Measured properties

compound & method & transverse speed of sound [km/s] \\
\hline
Fe & experiment & 3.2 \\
Ca0.07Ba0.23Co3.95Ni0.05Sb12 (Im-3, polycrystal, filled skutterudite, 96% dense, ball milled and hot pressed, 298 K) & experiment & 2.7 \\
CaCO3 (R-3c, calcite, displacement along [0001], along [10-10]) & experiment & 3.3 \\
MnF2 (in the basal plane, 300 K) & experiment & 2.8 \\
MgSiO3 (R-3, akimotoite) & experiment & 5.9 \\
NaBr (along [111], 293 K) & experiment & 2 \\
Ni (polycrystal, 293 K) & experiment & 3 \\
Zr & experiment & 2.3 \\
LiTaO3 (trigonal, Hill average of measured adiabatic single-crystal elastic constants, 298 K) & experiment & 3.5 \\
Mg1.86Fe0.14SiO4 (olivine, displacement along [1-10], along [110]) & experiment & 5.2 \\
TlBr (polarised along [1-10], along [110], 293 K) & experiment & 1.2 \\
V (quasi-isotropic, 298 K) & experiment & 2.8 \\
SrSO4 (celestite, isotropic polycrystal average) & experiment & 2.3 \\
NaBr (Fm-3m, polycrystal, NaCl structure, derived from elastic constants and density, VRH average) & experiment & 1.9 \\
Al2SiO5 (Pnma, sillimanite, Reuss average of single-crystal stiffnesses) & experiment & 5.2 \\
ZnO (298 K) & experiment & 2.9 \\
KCl (Fm-3m, rock salt, Hill average from single-crystal elastic constants, 295 K) & experiment & 2.2 \\
Mo (sample density 10.09 g/cm3) & experiment & 3.3 \\
Na0.91Ca0.09Al1.09Si2.91O8 (plagioclase, displacement along [100], along [011]) & experiment & 3.1 \\
BaO (along [111], 293 K) & experiment & 2.6 \\
LiNbO3 (163° Y-cut shear-wave transducer plate, along 163° Y-cut normal) & experiment & 4.4 \\
Pd77.5Ni6Si16.5 (amorphous, 298 K) & experiment & 1.8 \\
CaTiO3 (polycrystal, orthorhombic) & experiment & 5.1 \\
Al2O3 (R-3c, α-Al2O3, Hill average of single-crystal constants, 298 K) & experiment & 6.4 \\